formula	optical gap (measured) [eV]
ZnO (film, undoped/Ga-doped window layer in solar cell, quantum efficiency spectrum)	3.24
Al2O3	8.8
Ga2O3 (R-3c, film, α (corundum), direct transition assumed in fit, optical transmission)	5.15
CdS (film, hexagonal, chemical bath film, Cu-coated, annealed in air at 150 C, Cu-diffused, transmittance derivative)	2.62
Bi4Ti2.9V0.1O12 (Aea2, powder, Aurivillius, VO2 impurity present, nominal composition, diffuse reflectance, 298 K)	2.9
Ba0.7Sr0.3TiO3 (film, perovskite, direct allowed, [001]-oriented epitaxial film on MgO, transmission)	3.57
Fe2O3 (R-3c, α, hexagonal nanosheet photocatalyst)	2.09
VO2 (monoclinic, insulating low-temperature phase, UV reflectance and photoemission)	0.7
Sb2S3 (film, direct, crystalline after annealing)	1.7
C (amorphous, film, ta-C, 80-88% sp3, hydrogen-free)	2.5
IrP2 (direct, 300 K)	1.1
Cs5BiP4Se12 (Pmc21, nearly direct gap, nanofibers)	1.85